Experiment gives Pt (at 1000 nm) a refractive index of 3.5. Experiment gives KFe3(SO4)2(OH)6 (at 589 nm, jarosite, least principal value) a refractive index of 1.715. Experiment gives Al2(OH)3(PO4)(H2O) (Pna21, at 589 nm, senegalite, middle principal value) a refractive index of 1.566. Experiment gives PbS (bulk) a refractive index of 4.1. Experiments find that CuFe4(SO4)6(OH)2(H2O)20 (at 589 nm, cuprocopiapite, greatest principal value) has a refractive index of 1.62. Experiment gives Na4Fe(CN)6(H2O)10 (P21/c, at 589 nm, middle principal value) a refractive index of 1.53. Experiments find that BeSO4(H2O)4 (at 486 nm, in the basal plane) has a refractive index of 1.4769. Experiments find that K3NaFeCl6 (R-3c, at 589 nm, rinneite, along c) has a refractive index of 1.5894. Experiments find that Si3N4 (amorphous, at 619.9 nm, noncrystalline) has a refractive index of 2.022. Experiments find that Sn (film, at 730 nm, 78 K) has a refractive index of 2.24. Experiment gives KB5O8(H2O)4 (at 650 nm, least principal value) a refractive index of 1.4196. Experiments find that Ca2Zn(AsO4)2(H2O)2 (P21/c, at 589 nm, zincroselite, least principal value) has a refractive index of 1.703.